Values from experiment

- Lu2O3 (film, thin film): static permittivity (experimental) 12
- Pb1.5Ca1.5MgNb2O9 (ceramic, at microwave frequency): static permittivity (experimental) 86
- Al2O3 (ceramic, at 10 GHz, 99.8% Al2O3, 4% closed porosity, 293 K): static permittivity (experimental) 9.65
- CdS (hexagonal): static permittivity (experimental) 9.4
- Ba0.5Sr0.5Nb2O6 (along c, 298 K): static permittivity (experimental) 402
- La3Nb0.5Ga5.3Al0.2O14 (langasite type, along a, 298 K): static permittivity (experimental) 19.5
- Al2O3 (ceramic, at 8.5 GHz, 811 K): static permittivity (experimental) 9.8
- CdS (wurtzite): static permittivity (experimental) 10.3